Experimental results

Si (at the Γ point, 4.2 K) by measurement -> smallest direct gap 3.4 eV
Si (Γ25' to Γ15) by measurement -> smallest direct gap 3.4 eV
Sb2Se3 (Pnma) by measurement -> smallest direct gap 1.22 eV
MoSe2 (A exciton transition energy, exciton binding not added, 300 K) by measurement -> smallest direct gap 1.57 eV
Al0.532In0.468P (composition lattice-matched to GaAs, 298 K) by measurement -> smallest direct gap 2.53 eV
C (Fd-3m, diamond, at Gamma point) by measurement -> smallest direct gap 7.3 eV
SnSe2 (allowed direct transitions, n-type, optical absorption, 77 K) by measurement -> smallest direct gap 1.97 eV
Cu3N (film, direct Tauc gap, N-rich film sputtered in pure N2 at 3.5 Pa, surface oxidised, transmission) by measurement -> smallest direct gap 1.79 eV